Measured properties

## Cu (for H, 543 to 923 K)
Experimental results
activation energy of diffusion: 9.2 kcal/mol